Values from experiment

Fe7S8 (monoclinic pyrrhotite, relative to metallic Fe, 26.7 T sextet, for Fe, 80 K) | experimental | isomer shift 0.79 mm/s
KFeF3 (powder, relative to 57Co(Pd) source, for Fe, 4.2 K) | experimental | isomer shift 1.285 mm/s
Fe3(PO4)2(H2O)8 (vivianite, vs room-temperature alpha-Fe; Fe2+ at M2; third natural sample, partly oxidised, for Fe, 298 K) | experimental | isomer shift 1.23 mm/s
Li2.99Ti2.83Fe0.13O7 (Pnma, ramsdellite, vs alpha-Fe; octahedral Fe(II), 7% subspectrum; electrochemically lithiated, for Fe) | experimental | isomer shift 1.05 mm/s
FeF2 (relative to stainless steel, octahedral Fe2+, includes second-order Doppler shift, for Fe) | experimental | isomer shift 1.47 mm/s
Ti0.998Fe0.002 (α_m (martensite), relative to α-Fe; 0.25 wt% Fe, quenched from 1000 °C, for Fe, 298 K) | experimental | isomer shift -0.01 mm/s
Fe5C2 (powder, χ-carbide, site I, relative to alpha-Fe, in used catalyst, for Fe, 295 K) | experimental | isomer shift 0.27 mm/s
ErCl3(H2O)6 (168Er 79.80 keV, against 168Tm in TmAl2 source at 4.2 K, for Er, 4.2 K) | experimental | isomer shift 1 mm/s
FeS (troilite, relative to stainless steel, for Fe) | experimental | isomer shift 0.86 mm/s
FeBr2 (relative to iron foil, high-spin Fe(II), for Fe) | experimental | isomer shift 1.12 mm/s
Fe2VAl (relative to 57Co-in-Rh source at room temperature; slowly cooled sample, for Fe, 300 K) | experimental | isomer shift -0.0648 mm/s
CaSnO3 (relative to BaSnO3 at 295 K, for Sn, 78 K) | experimental | isomer shift 0.059 mm/s
Fe2F5(H2O)2 (Fe3+ site, relative to metallic iron at RT, for Fe, 293 K) | experimental | isomer shift 0.47 mm/s
YSr2Cu2.78Fe0.01(PO4)0.21O7 (Pmmm, polycrystal, vs metallic Fe at RT; species B, fivefold pyramidal Cu(1) site, for Fe, 298 K) | experimental | isomer shift 0.173 mm/s
AuSn2 (relative to Au in Pt (197Au, 77 keV), for Au) | experimental | isomer shift 2.74 mm/s
Sn (beta, against BaSnO3 at room temperature, sample at liquid nitrogen temperature, for Sn) | experimental | isomer shift 2.56 mm/s